composition	standard entropy (measured) [cal/(mol K)]
Mn (298 K)	7.3
MnS (alabandite, 298 K)	19
Ba2SiO4 (298 K)	42
FeSO4(H2O)7 (298.15 K)	98
Li3AlF6 (298 K)	45
CuN3 (298 K)	24
Fe3O4 (298 K)	35
Tl (α, 298 K)	15
PuS (298 K)	19
KOH(H2O)2 (298.15 K)	36
Tl2S (298 K)	38
Gd (298.15 K)	16
MoCl4 (298 K)	45
Se (298 K)	10
Bi2O3 (α, 298 K)	36
CsIO3 (298 K)	40
Ti2O3 (298 K)	19
Be	2.3
Pb3O4 (minium, tetragonal, 298 K)	50
Hg2F2 (298 K)	38
GeS (298.15 K)	17
KAlSi3O8 (P-1, maximum microcline, 298 K)	51
Gd(NO3)3(H2O)6 (298 K)	133
KAlSi3O8 (high sanidine, 298 K)	57
LiClO4(H2O)1 (298 K)	37
FeSiO3 (298 K)	22
Sb (298 K)	11
NpF6 (298 K)	55
PbTe (298 K)	28
AuCd (298.15 K)	24
CeO1.72 (298 K)	16
GaSb (298 K)	18